Experimental results

Experiments find that ZrB2 (1300 K) has a resistivity of 32 μΩ cm.

Experiments find that Pb (Fm-3m, fcc, electrical conductivity, 300 K) has a resistivity of 21 μΩ cm.

Experiment gives Ni0.82Fe0.18 (film, 251.5 nm thick, on glass, 300 K) a resistivity of 20 μΩ cm.

Experiments find that MoSi2 (film, co-sputtered thin film, 298 K) has a resistivity of 100 μΩ cm.

Experiment gives Au (ideal part, residual resistivity excluded, 273 K) a resistivity of 2 μΩ cm.

Experiments find that Zr65Nb20Si15 (amorphous) has a resistivity of 210 μΩ cm.

Experiment gives Sn (film, electrodeposited from fluoborate solution, 298 K) a resistivity of 11 μΩ cm.

Experiment gives C (graphite, along a, 298 K) a resistivity of 38 μΩ cm.